Measured properties

composition, source, bulk modulus [GPa]
"Mg2SiO4 (Fd-3m, ringwoodite, adiabatic, hydrous with 2.30 wt% H2O)", experimental, 166